Reported measurements

Measurements on GaAs (F-43m, zincblende) yield a static permittivity of 12.8.

Measurements on Ca2La4Ti5O18 (ceramic, at 4.19 GHz) yield a static permittivity of 44.7.

Measurements on ZrSiO4 (zircon, at 75 cm wavelength (400 MHz), along c) yield a static permittivity of 12.6.

By experiment, one obtains for PbTe (film, 3.2e+17 carriers per cm³, p-type, at 9 GHz, epitaxial layer, 77 K) a static permittivity of 1980.

Measurements on Sb2S3 (stibnite, at 1 kHz, along c, 298 K) yield a static permittivity of 180.

By experiment, one obtains for Sr1.86Ca0.14NaNb5O15 (ceramic, tungsten bronze, at 1 MHz, CO2 laser sintered, 97.5% dense, 298 K) a static permittivity of 1419.

By experiment, one obtains for NaNbO3 (orthorhombic, approximate, along c, 298 K) a static permittivity of 670.

By experiment, one obtains for CaTiO3 (at microwave frequency) a static permittivity of 162.

By experiment, one obtains for Ca3ZrSi2O9 (ceramic, cuspidine, microwave frequency) a static permittivity of 10.6.

Measurements on PbTe (approximate, at very low temperature) yield a static permittivity of 1400.

By experiment, one obtains for BeO (approximate, microwave substrate) a static permittivity of 6.6.

Measurements on CuBr (295 K) yield a static permittivity of 7.9.

By experiment, one obtains for GaAs (F-43m, zincblende) a static permittivity of 12.53.

Measurements on La(Mg0.5Ti0.5)O3 (ceramic, at microwave frequency, sol-gel derived) yield a static permittivity of 27.

By experiment, one obtains for LiNbO3 (R3c, transducer plate, longitudinal mode, along c) a static permittivity of 29.

By experiment, one obtains for LiTaO3 (clamped, constant strain, along c) a static permittivity of 42.8.